Values from experiment

compound	core-level binding energy (measured) [eV]
In2O3 (3d5/2, for In)	444.8
Pt0.6Au0.4 (4f7/2, for Au)	83.5
Pd0.574Ag0.426 (3p1/2, for Ag)	603.2
WO3 (4f7/2, C 1s set at 284.9 eV, for W)	35.5
Pd (3d3/2, for Pd)	340.5
LiNbO3 (R3c, 1s, Ti-diffused surface after Ar+ etching, C1s = 284.58 eV, for Li)	57.08
ZnO (film, Zn 3d, relative to Fermi level, undoped, for Zn)	10.57
NaOH (Na 1s, for Na)	1072.6
Pt (4p1/2, for Pt)	609
Fe0.89S (pyrrhotite, 2p3/2, for S)	161.1
Ti2O3 (2p3/2, C 1s reference 284.8 eV, for Ti)	457.4
Ce2O3 (3d3/2, main peak, oxidised Ce foil surface, for Ce)	904.3
Al2Si2O5(OH)4 (powder, kaolinite, 2p, referenced to adventitious C 1s 284.8 eV, for Si)	102.8
BN (1s, C 1s at 284.6 eV, for N)	398.2
K3PdF6 (powder, 1s, lower of two peaks, for F)	685.5
Na2TeO4 (1s, for Na)	1071.1
YMnO3 (P63cm, film, hexagonal, 2p1/2, oxygen-deficient film (O/Mn about 2.8), for Mn, 298 K)	653
MoS2 (powder, 3d5/2, poorly crystalline powder, for Mo)	229.1
Ni (L1 (2s), for Ni)	1008.1
CsI (4s, for Cs)	231.7
Li2Si2O5 (1s, crystalline, for Li)	55.2
BN (1s, for N)	397.9
ZnO (2p3/2, C 1s set at 284.9 eV, for Zn)	1022
RbI (4d5/2, for I)	49